{"formula": "Pt(NH3)2BrNO2 (at 589 nm, least principal value)", "source": "lab-measured", "refractive index": 1.778}
{"formula": "Ba4.78Na1.22Nb9.22Ti0.78O30 (along c, 298 K)", "source": "lab-measured", "refractive index": 2.268}
{"formula": "AlO(OH) (at 589.6 nm, boehmite)", "source": "lab-measured", "refractive index": 1.624}
{"formula": "VOSO4(H2O)5 (P21/c, at 589 nm, minasragrite, greatest principal value)", "source": "lab-measured", "refractive index": 1.545}